According to lab measurements, Ca3Cu3(PO4)4 (monoclinic) has a monoclinic angle β of 124.08 °.
In the laboratory, CaMn3Al2(PO4)4(OH)2(H2O)8 (whiteite-(CaMnMn), monoclinic) shows a monoclinic angle β of 111.74 °.
According to lab measurements, Tl4SiS4 (Tl4GeS4 type) has a monoclinic angle β of 112.8 °.
According to lab measurements, (La0.19Sm0.21Dy0.21Er0.20Gd0.19)2O3 (powder, B-type (monoclinic, Sm2O3 type), splat quenched from melt, 298 K) has a monoclinic angle β of 100.59 °.
According to lab measurements, HgSb4S8 (livingstonite, monoclinic cell) has a monoclinic angle β of 104 °.
According to lab measurements, NaNiO2 has a monoclinic angle β of 110.47 °.
According to lab measurements, Sb2(P2O7)2 (α) has a monoclinic angle β of 90.17 °.
In the laboratory, Cu3(CO3)2(OH)2 (azurite) shows a monoclinic angle β of 92.3 °.